compound & method & activation energy of diffusion [eV] \\
\hline
PdH0.74 (α', corrected for concentration dependence of chemical potential, for H, 293 to 373 K) & experiment & 0.25 \\
Zr0.85Ca0.15O1.85 (Fm-3m, fluorite, tracer diffusion, for O) & experiment & 1.22 \\
Mg (P63/mmc, hcp, for Mg) & experiment & 1.43 \\
Na (self-diffusion, for Na) & experiment & 0.43755 \\
Ti3Al (α2, 25-35 at.% Al, derived via Darken-Manning equation, not tracer, for Al) & experiment & 4.08 \\
Si (self-diffusion, for Si) & experiment & 4.8 \\
GaSb (for Te, 673 to 923 K) & experiment & 1.2 \\
SiO2 (quartz, for Ti, along c) & experiment & 2.8295 \\
PbS (at minimum total pressure, for Pb, 773 to 1073 K) & experiment & 1.52 \\
CdTe (saturated Te vapour, for Mn, 773 to 1073 K) & experiment & 2.35 \\
BeO (lattice diffusion, for O) & experiment & 2.9435 \\
SiO2 (amorphous, film, for Au, 1273 to 1573 K) & experiment & 2.14 \\